Values from experiment

| composition | defect level below the conduction band [meV], experimental |
|---|---|
| Si (donor, optical ionisation energy, for Bi) | 71 |
| SiC (4H, donor, approximate activation energy, for N) | 70 |
| Al0.15Ga0.85As (donor, apparent ionisation energy, LPE, for Sn) | 6 |
| SiC (6H, donor, for N) | 89 |
| SiC (P63mc, 6H, donor, ground state, k2 site, for N) | 142 |
| SiC (P63mc, film, 6H, donor, hexagonal site, Al-doped epilayer implanted with P, for P) | 80 |
| GaAs (donor, for C) | 6 |
| Al0.45Ga0.55As (donor, apparent ionisation energy, LPE, composition approximate, for Sn) | 130 |
| Ge (donor, ground state A1, for Bi) | 12 |
| Ga2O3 (film, 1.8e+17 carriers per cm³, β, donor, thermal activation energy, falls with doping, for Si) | 31 |
| Si (donor, neutral, ground state 1s(A1), for As, 10 K) | 54 |
| SiC (F-43m, 3C, donor, for N, 4 K) | 56 |
| ZnS (donor, for Al) | 100 |
| Ge (single donor, ground state A1(1s), for P) | 13 |
| GaP (for Te) | 90 |
| Si (double donor, 0/+, for thermal donor F) | 58 |
| CuInTe2 (donor, tentative assignment, for In on Cu site) | 58 |